Values from experiment

In the laboratory, CoO (acceptor, first ionization, approximate, for Co vacancy) shows a defect level above the valence band of 0.45 eV.
According to lab measurements, Si (donor-acceptor level, plastically deformed crystal, attributed to edge-component dislocation cores, for dislocation) has a defect level above the valence band of 0.42 eV.
According to lab measurements, Si (0/+ transition, emission activation energy, for interstitial copper-substitutional boron pair) has a defect level above the valence band of 0.22 eV.
In the laboratory, GaP (F-43m, zincblende, acceptor, Ga site, for Be) shows a defect level above the valence band of 0.056 eV.